CuInSe₂ (E_g = 1.02 eV) is a semiconductor. Take the bandgap of InSe to be 1.25 eV.